Values from experiment

As measured, SrTiO3 (at 1400 nm) is found to have a refractive index of 2.3.

As measured, Mg3Si2O5(OH)4 (at 589 nm, serpentine, single value for birefringent mineral) is found to have a refractive index of 1.6.

As measured, BaAl2Si2O8 (at 589 nm, celsian, middle principal value) is found to have a refractive index of 1.6.

ZnSe (at 2000 nm, vacuum deposited) was studied experimentally, and its refractive index equals 2.5.